{"formula": "SiC (along a, 298 K)", "source": "lab-measured", "linear thermal expansion coefficient [10⁻⁶/K]": 3.2}
{"formula": "SiO2 (amorphous, fused silica, tabulated against temperature; may be mean from near room temperature up to T, 673 K)", "source": "lab-measured", "linear thermal expansion coefficient [10⁻⁶/K]": 0.635}
{"formula": "Ti (polycrystal, commercial-purity titanium VT-1)", "source": "lab-measured", "linear thermal expansion coefficient [10⁻⁶/K]": 8.3}
{"formula": "B12As2 (powder, rhombohedral, in the basal plane, 298 to 1123 K)", "source": "lab-measured", "linear thermal expansion coefficient [10⁻⁶/K]": 4.9}
{"formula": "CdS (hexagonal, along c, 323 to 773 K)", "source": "lab-measured", "linear thermal expansion coefficient [10⁻⁶/K]": 3.6}
{"formula": "BaZr0.4Ce0.4Y0.2O3 (perovskite, oxygen-deficient (O3-delta), in air, 873 to 1173 K)", "source": "lab-measured", "linear thermal expansion coefficient [10⁻⁶/K]": 10.9}
{"formula": "Al2O3 (ceramic, 99.5% purity)", "source": "lab-measured", "linear thermal expansion coefficient [10⁻⁶/K]": 7.1}
{"formula": "CaMgSi2O6 (diopside, along a, 297 to 1273 K)", "source": "lab-measured", "linear thermal expansion coefficient [10⁻⁶/K]": 7.8}
{"formula": "KH2AsO4 (KDP type, along c, 293 K)", "source": "lab-measured", "linear thermal expansion coefficient [10⁻⁶/K]": 48.5}
{"formula": "LaFeO3 (oxygen-nonstoichiometric (3-δ), may include chemical expansion, 298 to 1073 K)", "source": "lab-measured", "linear thermal expansion coefficient [10⁻⁶/K]": 9.7}
{"formula": "Pd (273 to 1273 K)", "source": "lab-measured", "linear thermal expansion coefficient [10⁻⁶/K]": 13.86}
{"formula": "YB6 (mean from 293 K to between 773 and 1073 K, 293 K)", "source": "lab-measured", "linear thermal expansion coefficient [10⁻⁶/K]": 6.2}
{"formula": "Fe3O4 (Fd-3m, inverse spinel, 298 K)", "source": "lab-measured", "linear thermal expansion coefficient [10⁻⁶/K]": 10.41}
{"formula": "La0.6Sr0.3Co0.2Fe0.8O3 (A-site deficient, oxygen nonstoichiometric, 973 K)", "source": "lab-measured", "linear thermal expansion coefficient [10⁻⁶/K]": 14.1}
{"formula": "MgAl2O4 (ceramic, spinel, commercial ceramic, nominal composition, density 3.3 g/cm3, 313 to 673 K)", "source": "lab-measured", "linear thermal expansion coefficient [10⁻⁶/K]": 8.1}
{"formula": "Al2O3 (ceramic, α, translucent, 0.9 wt% MgO)", "source": "lab-measured", "linear thermal expansion coefficient [10⁻⁶/K]": 8.8}
{"formula": "Ca2Th(Si8O20) (tetragonal, along a, 573 K)", "source": "lab-measured", "linear thermal expansion coefficient [10⁻⁶/K]": 0.5}
{"formula": "Si3N4 (approximate value)", "source": "lab-measured", "linear thermal expansion coefficient [10⁻⁶/K]": 3}
{"formula": "Th0.92Ce0.08O2 (ceramic, 293 to 1123 K)", "source": "lab-measured", "linear thermal expansion coefficient [10⁻⁶/K]": 9.49}
{"formula": "Al2O3 (ceramic, indicative value)", "source": "lab-measured", "linear thermal expansion coefficient [10⁻⁶/K]": 8.5}
{"formula": "Pt (289 to 329 K)", "source": "lab-measured", "linear thermal expansion coefficient [10⁻⁶/K]": 8.95}
{"formula": "Gd2O3 (Ia-3, C-type rare earth, approximate common value for several sesquioxides, 298 to 933 K)", "source": "lab-measured", "linear thermal expansion coefficient [10⁻⁶/K]": 8.1}
{"formula": "Au (at 273 or 293 K)", "source": "lab-measured", "linear thermal expansion coefficient [10⁻⁶/K]": 14.2}
{"formula": "PuC (300 to 1053 K)", "source": "lab-measured", "linear thermal expansion coefficient [10⁻⁶/K]": 10.7}
{"formula": "Pu (α, mean value)", "source": "lab-measured", "linear thermal expansion coefficient [10⁻⁶/K]": 56}
{"formula": "WSi2 (300 to 700 K)", "source": "lab-measured", "linear thermal expansion coefficient [10⁻⁶/K]": 6.25}
{"formula": "Al2O3 (ceramic, mean up to the stated temperature)", "source": "lab-measured", "linear thermal expansion coefficient [10⁻⁶/K]": 8.5}
{"formula": "TiSi (orthorhombic)", "source": "lab-measured", "linear thermal expansion coefficient [10⁻⁶/K]": 8.82}
{"formula": "Hf2InC (average over a and c axes)", "source": "lab-measured", "linear thermal expansion coefficient [10⁻⁶/K]": 7.3}
{"formula": "Al6Si2O13 (ceramic, mullite, along a, 1573 to 1873 K)", "source": "lab-measured", "linear thermal expansion coefficient [10⁻⁶/K]": 5.3}
{"formula": "SiO2 (cristobalite, mean linear, range spans α-β transition, 293 to 873 K)", "source": "lab-measured", "linear thermal expansion coefficient [10⁻⁶/K]": 27.1}
{"formula": "Ir0.750Os0.127Pt0.123 (polycrystal, composition converted from wt%, 1283 K)", "source": "lab-measured", "linear thermal expansion coefficient [10⁻⁶/K]": 7.73}